Reported measurements

compound	activation energy of ionic conduction (lab-measured) [eV]
K0.3Bi0.7F2.4 (for F)	0.48
CsF (polycrystal, 823 to 933 K)	1.6
TlI (above the 163 C transition, 436 to 673 K)	0.63
NaAl11O17 (β-Al2O3, for Na)	0.14